Experimental results

composition & method & Néel temperature [K] \\
\hline
CeIr3Si2 (Imma, ErRh3Si2 type, upper of two successive magnetic transitions) & experiment & 4.1 \\
Mn0.32Pd0.68 (I4/mmm, powder, MnPd3-type long-period superlattice) & experiment & 225 \\
BiFeO3 (rhombohedrally distorted perovskite, approximate) & experiment & 625 \\
MnSe0.9Te0.1 (Fm-3m, NaCl type) & experiment & 135 \\
Fe0.5Mn0.5 & experiment & 507 \\
CoCrO4 & experiment & 14 \\
Fe2O3 (amorphous, film, speromagnetic order, sputtered from ferric oxide target) & experiment & 100 \\
Tm0.9Lu0.1Cu2Si2 & experiment & 2.3 \\
CrAs (helimagnetic transition, approximate) & experiment & 265 \\
NpAs (NaCl type) & experiment & 175 \\
CoO (approximate) & experiment & 289 \\
MnF2 & experiment & 66.2 \\
Cr (spin-density wave) & experiment & 311.4 \\
Pr0.64Ca0.36MnO3 (Pnma, approximate) & experiment & 140 \\
Fe (Fm-3m, film, fcc, epitaxial on Cu(100)) & experiment & 65 \\
Gd2O2SO4 (powder) & experiment & 4.2 \\
SmCoAsO (P4/nmm, polycrystal, approximate; ferromagnetic-antiferromagnetic transition, at 1 kOe) & experiment & 40 \\
CoCO3 (R-3c, calcite) & experiment & 17.5 \\
NdPdSb (hexagonal) & experiment & 11 \\
LaMnO3 (perovskite) & experiment & 150 \\
Cr0.98V0.02 (approximate) & experiment & 140 \\
Cr2O3 (R-3c, corundum) & experiment & 310 \\
EuCrO3 (Pnma, Cr sublattice) & experiment & 181 \\
KFe3AlSi3O10(OH)2 (annite, synthetic, metamagnetic to paramagnetic) & experiment & 58 \\